formula	Curie-Weiss temperature (experimental) [K]
NdPt2Si2	-4.5
CeZn (Pm-3m, CsCl type)	-5
UPdSn (P63mc, powder, GaGeLi type, randomly oriented powder, modified Curie-Weiss fit)	-5
Tb (α, in the basal plane)	239
Fe2O3 (R-3c, α (haematite), very approximate, Curie-Weiss law poorly obeyed)	-3000
PrFe4As12 (Im-3, filled skutterudite, Curie-Weiss fit 100-300 K)	4.1
NiVO3 (ilmenite type, triclinic)	-129.5
SrRu0.4Ti0.6O3 (polycrystal)	100